Some typical values of the band gap are 0 eV for LaIr₅ and 0 eV for LaNi.